{"formula": "As2O3 (at 589 nm, claudetite, along a)", "source": "experimental", "refractive index": 2}
{"formula": "Mg3Al2Si3O12 (at 589 nm, pyrope, garnet)", "source": "experimental", "refractive index": 1.7}
{"formula": "Ni(NH3)4(NO2)2 (greatest principal value)", "source": "experimental", "refractive index": 1.7}
{"formula": "MgAl2O4 (Fd-3m, ceramic, at 546 nm, spinel)", "source": "experimental", "refractive index": 1.7}
{"formula": "Sb2S3 (Pnma, at 589 nm, D5_8 type, middle principal value)", "source": "experimental", "refractive index": 4.4}
{"formula": "ZnGeAs2 (at 11500 nm, in the basal plane, 300 K)", "source": "experimental", "refractive index": 3.6}
{"formula": "NaBePO4 (at 589 nm, beryllonite, greatest principal value)", "source": "experimental", "refractive index": 1.6}
{"formula": "TlBr (at 440 nm, thin-film databook value)", "source": "experimental", "refractive index": 2.6}
{"formula": "CaTiSiO5 (at 589 nm, sphene, greatest principal value)", "source": "experimental", "refractive index": 2}
{"formula": "HBO2 (Pnma, at 589 nm, orthorhombic, HBO2-III, greatest principal value)", "source": "experimental", "refractive index": 1.5}
{"formula": "Mg5(CO3)4(OH)2(H2O)4 (Pmmm, at 589 nm, hydromagnesite, greatest principal value)", "source": "experimental", "refractive index": 1.5}
{"formula": "Al2Si2O5(OH)4 (at 589 nm, kaolinite, least principal value)", "source": "experimental", "refractive index": 1.6}
{"formula": "KH2PO4 (at 577 nm, tetragonal, along c, 373 K)", "source": "experimental", "refractive index": 1.5}
{"formula": "NaF (mean index)", "source": "experimental", "refractive index": 1.3}
{"formula": "(PbMg0.3333Nb0.6667O3)0.65(PbTiO3)0.35 (at 1550 nm, along c, 353 K)", "source": "experimental", "refractive index": 2.5}
{"formula": "ZnGeP2 (I-42d, at 10000 nm, along c)", "source": "experimental", "refractive index": 3.1}
{"formula": "Sr2B11O16(OH)5(H2O) (Cc, at 589 nm, veatchite, middle principal value)", "source": "experimental", "refractive index": 1.6}
{"formula": "CdS (at 600 nm, in the basal plane, 293 K)", "source": "experimental", "refractive index": 2.5}
{"formula": "LiGaO2 (at 470 nm, middle principal value)", "source": "experimental", "refractive index": 1.8}
{"formula": "Mg2B6O11(H2O)15 (P21/c, at 589 nm, inderite, least principal value)", "source": "experimental", "refractive index": 1.5}
{"formula": "PbCO3 (Pnma, at 636.4 nm, cerussite, middle principal value)", "source": "experimental", "refractive index": 2.1}
{"formula": "CaCO3 (R-3c, at 1230 nm, calcite, in the basal plane)", "source": "experimental", "refractive index": 1.6}
{"formula": "MgO (film, visible)", "source": "experimental", "refractive index": 1.7}
{"formula": "Ba(ClO3)2(H2O) (at 589 nm, monoclinic, least principal value)", "source": "experimental", "refractive index": 1.6}
{"formula": "GaP (at 84960 nm)", "source": "experimental", "refractive index": 3.4}
{"formula": "NaBF4 (at 589 nm, middle principal value)", "source": "experimental", "refractive index": 1.3}
{"formula": "Y2O3 (at 3000 nm)", "source": "experimental", "refractive index": 1.9}
{"formula": "CsLiBe2Al2Si6O18 (at 589 nm, pezzottaite, mean index)", "source": "experimental", "refractive index": 1.6}
{"formula": "BaSO4 (at 486.1 nm, middle principal value)", "source": "experimental", "refractive index": 1.6}
{"formula": "MgSO4(H2O)7 (at 361 nm, middle principal value, 293 K)", "source": "experimental", "refractive index": 1.5}
{"formula": "Zn3(PO4)2(H2O)4 (at 589 nm, hopeite, middle principal value)", "source": "experimental", "refractive index": 1.6}
{"formula": "FeSO4(H2O)7 (P21/c, at 589 nm, melanterite, greatest principal value)", "source": "experimental", "refractive index": 1.5}